Laboratory data

Q: What diffusion prefactor D0 has been measured for Mo (protium, absence of trapping, for H)?
A: 0.0004 cm²/s.

Q: What diffusion prefactor D0 has been measured for Si (singly negative vacancy component, for As)?
A: 12 cm²/s.

Q: What diffusion prefactor D0 has been measured for Cu (initial alloy 15-21 at% Al, for Al, 773 to 1123 K)?
A: 0.071 cm²/s.

Task: give the experimental result for ZnS (for Zn, 1198 to 1213 K).
Answer: diffusion prefactor D0 0.0003 cm²/s

Q: What diffusion prefactor D0 has been measured for Ag (tracer, trace amounts, for Sb, 742 to 1215 K)?
A: 0.169 cm²/s.

Q: What diffusion prefactor D0 has been measured for Ni (fcc, for Ni)?
A: 1.23 cm²/s.

Task: give the experimental result for Fe0.809Cr0.191 (polycrystal, for S, 1123 to 1473 K).
Answer: diffusion prefactor D0 0.166 cm²/s

Task: give the experimental result for Pb0.88Sn0.12 (polycrystal, for Ag, 423 to 573 K).
Answer: diffusion prefactor D0 0.022 cm²/s

Task: give the experimental result for SiO2 (amorphous, vitreous silica, Infrasil fused quartz, for Na, 846 to 1273 K).
Answer: diffusion prefactor D0 0.0344 cm²/s

Task: give the experimental result for Zn0.9965Ag0.0035 (for Zn, 618 to 693 K).
Answer: diffusion prefactor D0 0.22 cm²/s

Task: give the experimental result for Ag0.83Au0.17 (198Au tracer, for Au, 991 to 1220 K).
Answer: diffusion prefactor D0 0.48 cm²/s

Task: give the experimental result for CdAu (for Cd, 573 to 863 K).
Answer: diffusion prefactor D0 0.23 cm²/s

Task: give the experimental result for Cu0.67Be0.33 (β, intrinsic diffusion, about 33 at% Be, for Be).
Answer: diffusion prefactor D0 0.035 cm²/s

Q: What diffusion prefactor D0 has been measured for Al (polycrystal, for Zn, 613 to 893 K)?
A: 0.27 cm²/s.

Q: What diffusion prefactor D0 has been measured for Fe (Im-3m, bcc, for N)?
A: 0.0049 cm²/s.

Task: give the experimental result for Cu (for Cd, 998 to 1223 K).
Answer: diffusion prefactor D0 0.935 cm²/s

Task: give the experimental result for SiO2 (amorphous, for O).
Answer: diffusion prefactor D0 0.00012 cm²/s

Task: give the experimental result for Ge (for Ge).
Answer: diffusion prefactor D0 10.8 cm²/s

Task: give the experimental result for Ca5(PO4)3F (apatite, for He).
Answer: diffusion prefactor D0 31.6 cm²/s

Q: What diffusion prefactor D0 has been measured for Ni (for H, 576 to 967 K)?
A: 0.00422 cm²/s.

Q: What diffusion prefactor D0 has been measured for Li (Im-3m, bcc, for Li, 273 to 359 K)?
A: 0.23 cm²/s.

Task: give the experimental result for Si (intrinsic diffusivity, for P).
Answer: diffusion prefactor D0 3.85 cm²/s

Q: What diffusion prefactor D0 has been measured for Cr (for C, 1473 to 1773 K)?
A: 0.009 cm²/s.

Q: What diffusion prefactor D0 has been measured for Nb (Im-3m, bcc, first term of two-exponential fit, for Nb, 1353 to 2693 K)?
A: 0.008 cm²/s.

Q: What diffusion prefactor D0 has been measured for Ni0.983W0.017 (for W, 1373 to 1568 K)?
A: 2.2 cm²/s.

Q: What diffusion prefactor D0 has been measured for Ni (polycrystal, for Pu, 1298 to 1398 K)?
A: 0.64 cm²/s.

Task: give the experimental result for Si (singly negative vacancy term, at n = ni, for As).
Answer: diffusion prefactor D0 12 cm²/s

Task: give the experimental result for Si (with Q = 5.02 eV, for Si).
Answer: diffusion prefactor D0 1460 cm²/s

Task: give the experimental result for Fe0.938Si0.062 (Im-3m, alpha, for S, 1173 to 1573 K).
Answer: diffusion prefactor D0 2.68 cm²/s

Task: give the experimental result for Fe0.703Ni0.297 (polycrystal, for Ni, 1258 to 1578 K).
Answer: diffusion prefactor D0 2.36 cm²/s

Task: give the experimental result for Co (chemical diffusion, 4-8 at% Ti, for Ti, 1173 to 1413 K).
Answer: diffusion prefactor D0 15 cm²/s

Q: What diffusion prefactor D0 has been measured for Ti0.85Nb0.15 (for Nb, 1153 to 1533 K)?
A: 0.0015 cm²/s.